Values from experiment

Task: give the experimental result for Ag (4p, for Ag).
Answer: core-level binding energy 59 eV

Task: give the experimental result for FeS2 (Pa-3, pyrite, 2p3/2, for Fe).
Answer: core-level binding energy 707.2 eV